Mo3Os has a band gap of 0 eV. It is a metal. MoAl2 is metallic, so its band gap is 0 eV. What is the band gap of Be22Mo? It has none, as it is a metal. MoN is a metallic conductor, and has no band gap. Mo2NiB2 has a band gap of 0 eV. It is a metal. Mo6S3Br6 is a semiconductor. Its band gap is 1.64 eV.